Reported measurements

When ErRh4B4 (magnetic ordering that destroys superconductivity) is measured, the Curie temperature is 0.9 K.